## PrBi (Fm-3m, NaCl type (B1))
Experimental results
unit cell: a = 6.45 Å

## CdP2 (α, orthorhombic, 300 K)
Experimental results
unit cell: a = 9.9 Å, b = 5.408 Å

## Ba2Hg (Ba2Cd type)
Experimental results
unit cell: a = 4.2 Å, c = 15.19 Å

## K2Cr2O7 (lopezite, triclinic)
Experimental results
unit cell: a = 7.52 Å, b = 13.43 Å, c = 7.39 Å

## Sb2Te2I(AlI4) (monoclinic)
Experimental results
unit cell: a = 10.243 Å, b = 8.542 Å, c = 17.468 Å

## Be12Mo (tetragonal)
Experimental results
unit cell: a = 7.286 Å, c = 4.243 Å

## Pu (monoclinic, 298 K)
Experimental results
unit cell: a = 6.183 Å, b = 4.822 Å, c = 10.963 Å

## Cr0.88S (P-3m1, NiAs-related hexagonal)
Experimental results
unit cell: a = 3.464 Å, c = 5.763 Å

## Mg0.3Mn1.9O4(H2O)1.6 (birnessite, monoclinic cell)
Experimental results
unit cell: c = 7.05 Å

## As2Te3 (300 K)
Experimental results
unit cell: a = 14.4 Å

## Zr0.6Al0.4O1.8 (powder, cubic, metastable solid solution, calcined 800-900 C)
Experimental results
unit cell: a = 5.115 Å

## Na2CsP3O9(H2O)2
Experimental results
unit cell: a = 11.393 Å, b = 13.188 Å, c = 7.622 Å

## FeS2 (Pa-3, C2 (pyrite type))
Experimental results
unit cell: a = 5.42 Å

## CaK2P2O7
Experimental results
unit cell: a = 9.79 Å, b = 5.69 Å, c = 12.97 Å

## BaCO3 (witherite)
Experimental results
unit cell: a = 5.313 Å, b = 8.896 Å, c = 6.428 Å

## La17Si9Al4N33 (cubic)
Experimental results
unit cell: a = 15.428 Å

## MgAlPO5 (α, monoclinic, 298 K)
Experimental results
unit cell: a = 7.117 Å, b = 10.37 Å, c = 5.45 Å

## As (R-3m, A7 (arsenic type), R-3m)
Experimental results
unit cell: a = 3.75 Å, c = 10.5 Å

## Er2Fe8.5Ga8.5 (R-3m, Th2Zn17 type)
Experimental results
unit cell: a = 8.759 Å, c = 12.75 Å

## NdOCl (P4/nmm, PbFCl type)
Experimental results
unit cell: a = 4.03 Å, c = 6.76 Å

## AmBr3(H2O)6 (monoclinic)
Experimental results
unit cell: a = 9.955 Å, b = 6.783 Å, c = 8.166 Å

## Cr7C3 (P31c)
Experimental results
unit cell: a = 14.01 Å, c = 4.53 Å

## NdNi2B2C (I4/mmm, 298 K)
Experimental results
unit cell: a = 3.678 Å

## CaNb2O(P2O7)(P4O13)
Experimental results
unit cell: a = 13.264 Å, b = 10.577 Å, c = 12.393 Å

## BaGeO3 (low, pseudowollastonite type)
Experimental results
unit cell: a = 7.64 Å, c = 10.8 Å

## Ti0.8O (I4/m, α-Ti1-xO (tetragonal), 298 K)
Experimental results
unit cell: c = 4.156 Å

## PrNi4B (P6/mmm, 298 K)
Experimental results
unit cell: a = 5.063 Å

## Ca2SiO4 (α (hexagonal), stabilised with 2.5% Al2O3, 2.5% Fe2O3, 6.0% Na2O)
Experimental results
unit cell: a = 5.419 Å, c = 7.022 Å

## SiC (α (hexagonal))
Experimental results
unit cell: a = 3.082 Å

## ZnSe (F-43m, zincblende, 300 K)
Experimental results
unit cell: a = 5.671 Å

## Mn0.6Zn0.3Fe2.1O4
Experimental results
unit cell: a = 8.49 Å

## Mo3Si (Pm-3n, β-W type)
Experimental results
unit cell: a = 4.889 Å